Measured properties

As measured, As2Se3 (amorphous, glass) is found to have a refractive index of 3.3. BPO4 (at 589 nm, cristobalite type, along c) was studied experimentally, and its refractive index equals 1.6. Tl2Zn(SeO4)2(H2O)6 (at 589 nm, middle principal value) was studied experimentally, and its refractive index equals 1.7. PbO (at 671 nm, litharge, tetragonal) was studied experimentally, and its refractive index equals 2.6. As measured, ZnS (ceramic, at 10000 nm, optical ceramic grade KO-2, 293 K) is found to have a refractive index of 2.2. As measured, Al (at 560 nm, 273 K) is found to have a refractive index of 1. As measured, Ba2NaNb5O15 (at 1064 nm, along b) is found to have a refractive index of 2.3. CaHPO4 (at 589 nm, triclinic, least principal value) was studied experimentally, and its refractive index equals 1.6. CaCO3 (Pnma, at 486 nm, aragonite, greatest principal value) was studied experimentally, and its refractive index equals 1.7. As measured, K2Pt(NO2)2Cl4 (isomer with NO2 trans to NO2, middle principal value) is found to have a refractive index of 1.8. InP (at 488 nm, 298 K) was studied experimentally, and its refractive index equals 3.9. K2Cd(NO2)4 (at 589 nm, middle principal value) was studied experimentally, and its refractive index equals 1.6. Ca2Mn7Si10O28(OH)2(H2O)5 (at 589 nm, inesite, least principal value) was studied experimentally, and its refractive index equals 1.6. As measured, KI (Fm-3m, at 589 nm, B1) is found to have a refractive index of 1.7. SiO2 (amorphous, at 1550 nm) was studied experimentally, and its refractive index equals 1.4. Al2SiO5 (at 589 nm, andalusite, pure, Fe-free end, middle principal value) was studied experimentally, and its refractive index equals 1.6. As measured, U(UO2)3(PO4)2(OH)6(H2O)2 (Fddd, at 589 nm, metavanmeersscheite, approximate, middle principal value) is found to have a refractive index of 1.7. As measured, Nd0.5La0.5P5O14 (P21/c, approximate) is found to have a refractive index of 1.6. As measured, Al2SiO4F2 (at 589 nm, topaz, least principal value) is found to have a refractive index of 1.6. Li2NaPO4 (at 589 nm, greatest principal value) was studied experimentally, and its refractive index equals 1.5. As measured, NaBeCaSi2O6F (at 589 nm, leucophane, least principal value) is found to have a refractive index of 1.6. As measured, PbMoO4 (at 633 nm, scheelite, in the basal plane) is found to have a refractive index of 2.4. As measured, K(UO2)(AsO4)(H2O)3 (at 589 nm, abernathyite, in the basal plane) is found to have a refractive index of 1.6. As measured, CaHPO4 (P-1, at 589 nm, monetite, least principal value) is found to have a refractive index of 1.6. GaN (P63mc, wurtzite, at band edge) was studied experimentally, and its refractive index equals 2.7. Tl3AsSe3 (at 2056 nm, in the basal plane, 300 K) was studied experimentally, and its refractive index equals 3.4. As measured, Li2B4O7 (at 546.07 nm, along c, 298 K) is found to have a refractive index of 1.6. KAlSi3O8 (at 589 nm, orthoclase, mean index, yellow variety, contains iron) was studied experimentally, and its refractive index equals 1.5. Be3Al2Si6O18 (at 589 nm, beryl (emerald), natural emerald from Mozambique, with impurities, along c) was studied experimentally, and its refractive index equals 1.6. As measured, CuSeO3(H2O)2 (P212121, at 589 nm, chalcomenite, least principal value) is found to have a refractive index of 1.7. Al2SiO5 (andalusite, red light, natural mineral, least principal value) was studied experimentally, and its refractive index equals 1.6. As measured, C (Fd-3m, diamond, visible range) is found to have a refractive index of 2.4.